Experimental results

## Sr2FeReO6 (double perovskite, mean of field distribution, Fe/Re site disorder, for Fe, 77 K)
Measured results
hyperfine field: 52 T

## Gd1.85Sr0.15Cu0.95Fe0.05O4 (polycrystal, T', E site (fourfold), for Fe, 15 K)
Measured results
hyperfine field: 34 T

## GdNi2 (dilute 111Cd probe, second of two non-cubic sites, sample with vacancies, for Cd)
Measured results
hyperfine field: 7.5 T

## Fe3O4 (Fd-3m, powder, magnetite, spinel, tetrahedral A site, Fe3+; steam generator corrosion product, sample L754, for Fe)
Measured results
hyperfine field: 49 T

## BaCrFe11O19 (P63/mmc, magnetoplumbite, 2b site, for Fe, 298 K)
Measured results
hyperfine field: 41 T

## Fe2O3 (maghemite, one of two components resolved in external magnetic field, site not assigned, for Fe)
Measured results
hyperfine field: 50 T

## Y2Co14B (4c site, for Co, 4.2 K)
Measured results
hyperfine field: 19 T

## Fe3Si (Fm-3m, D0_3, B site, approximate, for Fe)
Measured results
hyperfine field: 32 T

## Fe3C (cementite, in coal char activated carbon, for Fe, 4.2 K)
Measured results
hyperfine field: 25 T

## Fe3O3.996 (powder, magnetite, octahedral Fe2.5+ site, slightly oxygen-deficient, for Fe, 623 K)
Measured results
hyperfine field: 34 T

## YCo11.8Fe0.2B6 (18h site, sextet h1, for Fe, 4.2 K)
Measured results
hyperfine field: 14 T

## SrFeO3 (saturation value (T = 0 K), for Fe)
Measured results
hyperfine field: 33 T

## CuFe2O4 (Fd-3m, ceramic, cubic inverse spinel, quenched, A and B sites unresolved, zero applied field, for Fe, 298 K)
Measured results
hyperfine field: 48 T

## Gd2Co14B (16k2 site, for Co, 4.2 K)
Measured results
hyperfine field: 16 T

## Fe3Si (site B, component in multiphase sample, possibly amorphous, for Fe)
Measured results
hyperfine field: 31 T

## Fe3O4 (magnetite, below Verwey transition, B-site Fe3+ (II), no applied field, for Fe, 4.2 K)
Measured results
hyperfine field: 50 T